Experiments find that Ag (373 K) has a resistivity of 2.1 μΩ cm.
Experiment gives KC8 (conductivity, in the basal plane, 298 K) a resistivity of 8.3 μΩ cm.
Experiments find that Cu3Au (Fm-3m, disordered fcc (A1), phonon part only, residual resistivity subtracted, 298 K) has a resistivity of 1.8 μΩ cm.
Experiment gives Rb (Im-3m, bcc, 298 K) a resistivity of 12 μΩ cm.
Experiments find that NbC has a resistivity of 19 μΩ cm.
Experiment gives Ni (773 K) a resistivity of 36 μΩ cm.
Experiments find that Au0.829Pd0.171 (90 wt% Au, 350 K) has a resistivity of 8.6 μΩ cm.
Experiment gives Sm (295 K) a resistivity of 100 μΩ cm.
Experiment gives Be (293 K) a resistivity of 3.2 μΩ cm.
Experiment gives Mo (1200 K) a resistivity of 30 μΩ cm.
Experiment gives Gd (298 K) a resistivity of 136 μΩ cm.
Experiment gives Pd (polycrystal, 900 K) a resistivity of 29 μΩ cm.